Values from experiment

- SiO2 (amorphous, specific gravity, natural Libyan desert glass, nearly pure silica): density (experimental) 2.21 g/cm³
- W (Im-3m, A2): density (experimental) 19.35 g/cm³
- MgCO3 (magnesite): density (experimental) 3.02 g/cm³
- SrHfO3 (Pnma, orthorhombic perovskite): density (experimental) 7.6 g/cm³
- VSi2 (P6222, C40, calculated from X-ray cell): density (experimental) 4.71 g/cm³
- Mn2GeSe4 (orthorhombic, X-ray density from lattice parameters): density (experimental) 5.062 g/cm³
- Tl5Sb5As8S22 (P21/c, rebulite, directly measured): density (experimental) 4.81 g/cm³
- H2O (ice I): density (experimental) 0.92 g/cm³